Researchers measured Si (deep electron trap after Mn diffusion, for Mn) and found that its defect level below the conduction band is 0.42 eV.
Researchers measured CdF2 (donor, localized deep ground state, thermal ionization energy, for In) and found that its defect level below the conduction band is 0.2 eV.
Researchers measured SiC (4H, acceptor, EH6/7 center, structure contains a carbon vacancy, for C vacancy) and found that its defect level below the conduction band is 1.5 eV.
When Si (E center, electron trap, for vacancy-As pair) is measured, the defect level below the conduction band is 0.42 eV.
Researchers measured GaP (donor binding a second electron, before lattice relaxation, for O) and found that its defect level below the conduction band is 0.45 eV.
Researchers measured Si (approximate value, electron-irradiated P-doped, for P-vacancy complex) and found that its defect level below the conduction band is 0.4 eV.
When Si (Pd-related centre, probably Td symmetry, for Pd) is measured, the defect level below the conduction band is 0.22 eV.
When Si (double acceptor, 0/- transition, substitutional, for Zn) is measured, the defect level below the conduction band is 0.77 eV.
When Si (donor level (+/0), interstitial atomic hydrogen, for H) is measured, the defect level below the conduction band is 0.16 eV.
When GaP (F-43m, zincblende, donor, for O) is measured, the defect level below the conduction band is 0.896 eV.
When Si (donor, approximate value, for P) is measured, the defect level below the conduction band is 0.04 eV.
When GaP (donor, for O) is measured, the defect level below the conduction band is 0.898 eV.
Researchers measured GaP (isoelectronic electron trap, nearest-neighbour complex, for Zn-O pair) and found that its defect level below the conduction band is 0.3 eV.
When GaN (film, n-type, residual Mg, for Mg) is measured, the defect level below the conduction band is 3.22 eV.
Researchers measured Si (donor, after annealing near 450 C, for O thermal donor) and found that its defect level below the conduction band is 0.13 eV.
When GaAs (Cr2+ ground state, for Cr) is measured, the defect level below the conduction band is 0.8 eV.
When Ge (acceptor, for Co) is measured, the defect level below the conduction band is 0.3 eV.
When Si (acceptor, for Co) is measured, the defect level below the conduction band is 0.52 eV.
Researchers measured GaAs (donor, for C) and found that its defect level below the conduction band is 0.0059 eV.
When Gd3Sc2Al3O12 (3+ ground state, optical photoionization threshold, for Ce, 77 K) is measured, the defect level below the conduction band is 3.4 eV.
Researchers measured Y3Al2Ga3O12 (3+ ground state, optical photoionization threshold, for Ce) and found that its defect level below the conduction band is 3.2 eV.
Researchers measured Si (donor, for Mn-Al pair) and found that its defect level below the conduction band is 0.45 eV.
When SiC (F-43m, 3C, donor, for V, 300 K) is measured, the defect level below the conduction band is 0.66 eV.
Researchers measured C (film, diamond, donor, activation energy, for P) and found that its defect level below the conduction band is 0.54 eV.
When B (R-3m, beta-rhombohedral, donor, for C) is measured, the defect level below the conduction band is 0.32 eV.
Researchers measured Si (Fd-3m, diamond, donor, for Sb) and found that its defect level below the conduction band is 0.039 eV.
When Si (acceptor, substitutional, for Ag) is measured, the defect level below the conduction band is 0.55 eV.
When Si (deep donor E3', bond-centred hydrogen (AA9 centre), for H) is measured, the defect level below the conduction band is 0.16 eV.
Researchers measured Si (ascribed to negatively charged vacancy-interstitial oxygen centre, laser annealed, for vacancy-oxygen complex) and found that its defect level below the conduction band is 0.18 eV.
Researchers measured SrF2 (2+ ground state, optical photoionization threshold, for Tm, 298 K) and found that its defect level below the conduction band is 2.08 eV.
Researchers measured GaN (average of reported trap levels, for N interstitial) and found that its defect level below the conduction band is 1.02 eV.
Researchers measured GaAs (+/++ transition, E4 trap, apparent activation energy, suggested identity, for As antisite-As vacancy complex) and found that its defect level below the conduction band is 0.76 eV.